composition & method & bond length [Å] \\
\hline
Ru(NO)(NH3)5Cl3 (Ru to nitrosyl N, for Ru-N) & experiment & 1.8 \\
K3UO2F5 (short bond in uranyl group, for U-O) & experiment & 1.8 \\
Na3PaF8 (for Pa-F) & experiment & 2.2 \\
ReF6 (intramolecular bond in molecular crystal, for Re-F) & experiment & 1.8 \\
KCl (Fm-3m, rocksalt, for K-Cl) & experiment & 3.1 \\
ZnO (bond not parallel to c, for Zn-O) & experiment & 2 \\
Mg2SiO4 (Pnma, forsterite, Si-O(1) bond, for Si-O, 1873 K) & experiment & 1.6 \\
Cs (for Cs-Cs) & experiment & 5.2 \\